Task: give the experimental result for BeO (atomization enthalpy at 298 K, from measured heats, 298 K).
Answer: cohesive energy 6.1 eV per atom

Task: give the experimental result for B (sublimation energy).
Answer: cohesive energy 5.7 eV per atom

Task: give the experimental result for Al (heat of vaporisation to atoms).
Answer: cohesive energy 3.4 eV per atom

Task: give the experimental result for C.
Answer: cohesive energy 7.4 eV per atom

Q: What cohesive energy has been measured for La (0 K)?
A: 4.5 eV per atom.

Q: What cohesive energy has been measured for Au (sublimation energy)?
A: 3.6 eV per atom.

Q: What cohesive energy has been measured for S (0 K)?
A: 2.9 eV per atom.

Q: What cohesive energy has been measured for NiBr2?
A: 3 eV per atom.

Task: give the experimental result for Re (sublimation energy).
Answer: cohesive energy 8.1 eV per atom

Q: What cohesive energy has been measured for Al (sublimation energy)?
A: 3.4 eV per atom.

Task: give the experimental result for Hf (tabulated as surface binding energy, taken equal to cohesive energy).
Answer: cohesive energy 6.4 eV per atom

Task: give the experimental result for Pd (sublimation energy).
Answer: cohesive energy 3.9 eV per atom

Task: give the experimental result for I (enthalpy of atomization at 25 C, 298 K).
Answer: cohesive energy 1.1 eV per atom

Q: What cohesive energy has been measured for KCl (fcc)?
A: 3.2 eV per atom.

Task: give the experimental result for Ho (hexagonal).
Answer: cohesive energy 3.1 eV per atom

Task: give the experimental result for Rn (0 K).
Answer: cohesive energy 0.21 eV per atom